Values from experiment

In the laboratory, W2B5 (theoretical density) shows a density of 13.17 g/cm³. In the laboratory, Mo0.339Nb0.661 (298 K) shows a density of 9.127 g/cm³. According to lab measurements, Tl (initial density of shock-wave samples) has a density of 11.84 g/cm³. According to lab measurements, NH4MgPO4(H2O) (Pmn21, dittmarite, calculated X-ray density) has a density of 2.19 g/cm³. According to lab measurements, Ag (as cast) has a density of 10.5 g/cm³. According to lab measurements, FeSO4(H2O)7 (melanterite, given as specific gravity) has a density of 1.9 g/cm³. According to lab measurements, MgSO4 (orthorhombic, calculated from unit cell) has a density of 2.908 g/cm³. According to lab measurements, PrB4 (tetragonal) has a density of 5.74 g/cm³. According to lab measurements, Th3N4 (R-3m, α) has a density of 10.5 g/cm³. According to lab measurements, MnSn(OH)6 (P42/n, tetrawickmanite) has a density of 3.65 g/cm³. According to lab measurements, Cu(AlS2)(GeS2)4 (monoclinic, calculated from lattice parameters, 150 K) has a density of 3.044 g/cm³. In the laboratory, CaO (Fm-3m, halite structure, calculated from X-ray cell) shows a density of 3.345 g/cm³.